Experimental results

Task: give the experimental result for MnCl2 (scacchite, 298 K).
Answer: standard entropy 28.26 cal/(mol K)

Task: give the experimental result for ZnBr2 (R-3m, CdCl2 type, 298 K).
Answer: standard entropy 32.7 cal/(mol K)